Values from experiment

According to lab measurements, BCl3NH3 (173 K) has a unit cell of a = 5.204 Å, b = 9.825 Å, c = 9.516 Å.
According to lab measurements, K2Sr9Nb20O60 (tetragonal tungsten bronze) has a unit cell of a = 12.414 Å, c = 7.832 Å.
In the laboratory, ZnNiMnO4 (Fd-3m, cubic spinel, 298 K) shows a unit cell of a = 8.31 Å.
In the laboratory, Gd3Ni0.5SnS7 (hexagonal) shows a unit cell of a = 9.701 Å, c = 6.178 Å.
According to lab measurements, CuAlAsO5 (urusovite) has a unit cell of c = 5.599 Å.
According to lab measurements, B (tetragonal-II) has a unit cell of a = 8.57 Å.
According to lab measurements, Bi4(Ti0.99Fe0.01)3O12 (ceramic, orthorhombic) has a unit cell of a = 5.446 Å, b = 5.411 Å, c = 32.83 Å.
In the laboratory, Cr3C2 (Cr3C2 type, oP20) shows a unit cell of a = 5.53 Å, b = 2.827 Å, c = 11.48 Å.
In the laboratory, Ni(OH)2 (hexagonal) shows a unit cell of a = 3.12 Å.
According to lab measurements, K0.23NbO2.23F0.77 (hexagonal bronze, approximate composition) has a unit cell of a = 7.543 Å, c = 7.76 Å.
In the laboratory, BeSe (F-43m, zincblende) shows a unit cell of a = 5.14 Å.
In the laboratory, YFe10.5W1.5 (I4/mmm, ThMn12 type) shows a unit cell of a = 8.516 Å, c = 4.763 Å.
According to lab measurements, Sn (I41/amd, βSn, in Ni-P-Sn multiphase sample, may dissolve Ni) has a unit cell of a = 5.831 Å, c = 3.182 Å.
According to lab measurements, Ba1.31Al12O19.31 has a unit cell of a = 5.6 Å, c = 22.91 Å.
In the laboratory, B13As2 shows a unit cell of a = 6.142 Å, c = 11.892 Å.
In the laboratory, Ca10SiP4SO24F2 (apatite) shows a unit cell of a = 9.45 Å, c = 6.96 Å.
In the laboratory, Ba2LiTcO6 (cubic ordered perovskite) shows a unit cell of a = 8.092 Å.
In the laboratory, LuNi4P2 (P42/mnm, polycrystal) shows a unit cell of a = 7.047 Å, c = 3.583 Å.
In the laboratory, Na2TiF6 (hexagonal) shows a unit cell of a = 9.21 Å, c = 5.15 Å.
According to lab measurements, Ga2Se3 (β, tetragonal, small cell) has a unit cell of a = 5.487 Å, c = 5.411 Å.
In the laboratory, RuS2 (Pa-3, pyrite type) shows a unit cell of a = 5.612 Å.
According to lab measurements, BNi2 (I4/mcm, C16) has a unit cell of a = 4.991 Å, c = 4.247 Å.
According to lab measurements, CeHg2 (P6/mmm, AlB2 type) has a unit cell of a = 4.946 Å, c = 3.545 Å.
According to lab measurements, Ba0.5K0.5BiO2.818 (polycrystal, cubic perovskite) has a unit cell of a = 4.283 Å.